Reported measurements

composition, source, Vickers hardness [kgf/mm²]
"ZrC (Fm-3m, NaCl type, microhardness)", measured, 2830
"Ni0.775W0.225 (amorphous, film, as electrodeposited, 298 K)", measured, 685
"Pt (film, molten-salt electroplated, as deposited)", measured, 70
"Ti69.75Al25Sc5.25 (P63/mmc, polycrystal, DO19, homogenised, 300 g load)", measured, 340